formula, source, static permittivity
CuGaS2, experimental, 7.6
(K0.5Na0.5NbO3)0.948(LiSbO3)0.052 (at 1 kHz), experimental, 1372
NdGaO3 (perovskite), experimental, 25
"Tb2O3 (film, electron-beam evaporated)", experimental, 18
S (298 K), experimental, 3.5
"SrTiO3 (film, 40 nm thick film between oxide electrodes)", experimental, 290
"BaTiO3 (film, MOCVD film on Pt(100)/MgO, random orientation)", experimental, 1040
"BiFeO3 (R3c, ceramic, at 1 MHz, a few pores, 298 K)", experimental, 143
"SiO2 (at 94 GHz, along a, 298 K)", experimental, 4.42
"NaClO3 (at 1 kHz, 298 K)", experimental, 5.28
"PbZr0.53Ti0.47O3 (film, perovskite, 0.5 um sol-gel film on Pt, 111 preferred orientation, dissipation factor 0.13)", experimental, 850
"Li2SO4(H2O) (component eps11, 298 K)", experimental, 5.6